Measured properties

[lab-measured] Sb4O6 (after cubic to orthorhombic transition at 570 C): melting point = 650 °C
[lab-measured] Gd5Si3 (P63/mcm, D8_8 hexagonal): melting point = 1650 °C
[lab-measured] RbBr: melting point = 682 °C
[lab-measured] La2C3 (I-43d, Pu2C3 type, incongruent, peritectic): melting point = 1415 °C
[lab-measured] Na2SiO3(H2O)8: melting point = 48.35 °C
[lab-measured] MgAl2O4 (Fd-3m, spinel): melting point = 2105 °C
[lab-measured] HBO2 (β, monoclinic): melting point = 201 °C
[lab-measured] Se (hexagonal (metallic)): melting point = 217 °C
[lab-measured] Cs3ThF7: melting point = 980 °C
[lab-measured] NaFeF3: melting point = 783 °C
[lab-measured] S (rhombic): melting point = 114 °C
[lab-measured] K4P2O7: melting point = 1100 °C
[lab-measured] LuF3 (orthorhombic): melting point = 1182 °C
[lab-measured] Ba2FeF6: melting point = 830 °C
[lab-measured] Pt0.756Pd0.244 (liquidus): melting point = 1750 °C
[lab-measured] Ca10(PO4)6F2 (fluorapatite): melting point = 1622 °C
[lab-measured] Be4(ClO4)6O: melting point = 165 °C
[lab-measured] Na2Mo2O7: melting point = 612 °C
[lab-measured] CdGeP2: melting point = 776 °C
[lab-measured] AgTlTe2: melting point = 290 °C
[lab-measured] Mg2TiO4: melting point = 1735 °C
[lab-measured] Na2ZnS2 (incongruent): melting point = 615 °C
[lab-measured] PbO: melting point = 885 °C
[lab-measured] SF6 (triple point, vapour pressure above 1 atm): melting point = -50.7 °C
[lab-measured] CeC2: melting point = 2250 °C
[lab-measured] CdI2: melting point = 386 °C
[lab-measured] Be: melting point = 1280 °C
[lab-measured] BaB4O7 (monoclinic): melting point = 910 °C
[lab-measured] ZrN: melting point = 3035 °C
[lab-measured] Ge: melting point = 937.4 °C
[lab-measured] TiCu (congruent): melting point = 985 °C
[lab-measured] Mo8Ga41 (R-3, rhombohedral, V8Ga41 type, approximate; monoclinic phase found after cooling): melting point = 833 °C